Pb2Cl2CO3 (P4/mbm, phosgenite) | experimental | unit cell a = 8.155 Å, c = 8.874 Å
Ce4S3(Si2O7) (tetragonal) | experimental | unit cell a = 12.054 Å, c = 14.235 Å
HfC (Fm-3m, B1 NaCl) | experimental | unit cell a = 4.64 Å
Fe (Fm-3m, γ (fcc)) | experimental | unit cell a = 3.656 Å
AcF3 (P63/mmc, LaF3 type (tysonite)) | experimental | unit cell a = 4.28 Å, c = 7.54 Å
Ca3Sc2Ge3O12 (Ia-3d, garnet) | experimental | unit cell a = 12.519 Å
OsGe2 (monoclinic) | experimental | unit cell a = 8.995 Å, b = 3.094 Å, c = 7.685 Å
MgNH4PO4(H2O)6 (struvite) | experimental | unit cell a = 6.95 Å, b = 6.1 Å, c = 11.18 Å
Ta5Sb4 (I4/m, Ti5Te4 type) | experimental | unit cell a = 10.248 Å, c = 3.546 Å
Ag3AsO4 (H2_1 type, 90 K) | experimental | unit cell a = 6.132 Å
NdCr2Si2C (P4/mmm, polycrystal, CeMg2Si2 type) | experimental | unit cell a = 4.018 Å, c = 5.333 Å
FeGe2 (I4/mcm, CuAl2 type) | experimental | unit cell a = 5.909 Å, c = 4.955 Å
NbO2 (tetragonal, rutile-related, rutile sub-cell) | experimental | unit cell a = 4.846 Å, c = 2.993 Å
S (β) | experimental | unit cell a = 10.92 Å, b = 10.98 Å, c = 11.04 Å
Cr23C6 (cubic) | experimental | unit cell a = 10.66 Å
Fe4Mn77Si19 (K-phase) | experimental | unit cell a = 13.362 Å, b = 11.645 Å